## Si0.88Ge0.12 (for P, 1073 to 1173 K)
Experimental results
activation energy of diffusion: 3.1 eV

## Si (neutral-defect contribution to intrinsic diffusivity, for Ga)
Experimental results
activation energy of diffusion: 3.4 eV